Measurements on Ag0.970Pd0.030 (nominal 97Ag-3Pd by weight) yield a density of 10.53 g/cm³.
Measurements on VF3 (R-3c, 292 K) yield a density of 3.36 g/cm³.
By experiment, one obtains for BaF2 (293 K) a density of 4.83 g/cm³.
Measurements on Ca(ClO)2(Ca(OH)2)2 (hexagonal) yield a density of 2.1 g/cm³.
By experiment, one obtains for K2B4O7(H2O)4 (298 K) a density of 1.92 g/cm³.
Measurements on Hg3Se2Br2 (orthorhombic) yield a density of 7.58 g/cm³.
By experiment, one obtains for P (white form, inferred from melting point) a density of 1.823 g/cm³.
Measurements on (NH4)2S2O8 (P21/c) yield a density of 1.98 g/cm³.
By experiment, one obtains for FeS2 (Pnnm, orthorhombic) a density of 4.92 g/cm³.
By experiment, one obtains for Cu (polycrystal, electrodeposited from cyanide bath, no addition agents) a density of 8.913 g/cm³.
By experiment, one obtains for Ge (diamond structure, 293 K) a density of 5.323 g/cm³.
By experiment, one obtains for Pb4Sb6S13 (robinsonite, triclinic) a density of 5.63 g/cm³.
Measurements on CoP (Pnma, MnP type) yield a density of 6.24 g/cm³.
Measurements on BaBi4Ti4O15 (bismuth layer structure, theoretical (X-ray) density) yield a density of 7.473 g/cm³.
Measurements on Li9Al3(P2O7)3(PO4)2 (trigonal, calculated from X-ray cell) yield a density of 2.666 g/cm³.
Measurements on Cu3As (hexagonal) yield a density of 8 g/cm³.